According to lab measurements, Mo (polycrystal, sintered, 99.5% purity, 30 kg load) has a Vickers hardness of 150 kgf/mm².
In the laboratory, Rh0.558Pt0.442 (60 mass% Pt, HV 5) shows a Vickers hardness of 145 kgf/mm².
According to lab measurements, Ir (polycrystal, annealed, commercial purity) has a Vickers hardness of 220 kgf/mm².
In the laboratory, Al2O3 (ceramic, typical engineering ceramic) shows a Vickers hardness of 1500 kgf/mm².
In the laboratory, MoNbTaW (polycrystal, cast, hot isostatically pressed and annealed, 298 K) shows a Vickers hardness of 449 kgf/mm².
According to lab measurements, CdSiP2 (chalcopyrite, microhardness, load 0.2-0.5 N) has a Vickers hardness of 920 kgf/mm².
According to lab measurements, Fe0.571Mn0.267Si0.112Cr0.050 (austenite) has a Vickers hardness of 200 kgf/mm².
According to lab measurements, WC (polycrystal, HV10, sintered, grain size 150 nm) has a Vickers hardness of 3000 kgf/mm².